Experimental results

[experimental] AsF5 (axial bond, for As-F): bond length = 1.719 Å
[experimental] CsReCl4 (Cl(b) site of Re3Cl12 ion, for Re-Cl): bond length = 2.39 Å
[experimental] Am (Fm-3m, β, phase stable above 1347 K, for Am-Am): bond length = 3.46 Å
[experimental] CaCO3 (R-3c, calcite, for C-O): bond length = 1.28 Å